Measurements on UTl3 (Pm-3m, AuCu3 type) yield a Néel temperature of 90 K.

Measurements on ErMn6Ge6 yield a Néel temperature of 475 K.

By experiment, one obtains for MnWO4 (P2/c, wolframite) a Néel temperature of 13.7 K.

Measurements on FeOOH (β) yield a Néel temperature of 283 K.

By experiment, one obtains for K2MnF4 a Néel temperature of 42.2 K.

By experiment, one obtains for Fe78Mn22 (P63/mmc, ε (hcp), nearly composition independent, 10-28 at.% Mn) a Néel temperature of 230 K.

Measurements on NpAs2 yield a Néel temperature of 52 K.

By experiment, one obtains for Zn0.2Ni0.8Cr2O4 (polycrystal, spinel) a Néel temperature of 30 K.